As measured, C (Fd-3m, diamond, isotopically enriched, 99.2% 13C) is found to have an elastic constant C44 of 577.6 GPa.
K (83 K) was studied experimentally, and its elastic constant C44 equals 2.63 GPa.
As measured, ZnO (hexagonal, 293 K) is found to have an elastic constant C44 of 42.5 GPa.
Si (lightly doped, 300 K) was studied experimentally, and its elastic constant C44 equals 79.6 GPa.
TiN (film, cubic, epitaxial (001) film on MgO) was studied experimentally, and its elastic constant C44 equals 163 GPa.
HIO3 (α) was studied experimentally, and its elastic constant C44 equals 16.9 GPa.
MgO (adiabatic, 296 K) was studied experimentally, and its elastic constant C44 equals 155.89 GPa.
As measured, CoSi2 (298 K) is found to have an elastic constant C44 of 84 GPa.
As measured, Ti (P63/mmc, α, hexagonal close-packed, adiabatic, 298 K) is found to have an elastic constant C44 of 46.7 GPa.
As measured, FeS2 is found to have an elastic constant C44 of 109 GPa.
Cu (Fm-3m, fcc) was studied experimentally, and its elastic constant C44 equals 81.8 GPa.
As measured, Ti0.9064Cr0.0936 (Im-3m, bcc, 300 K) is found to have an elastic constant C44 of 42.7 GPa.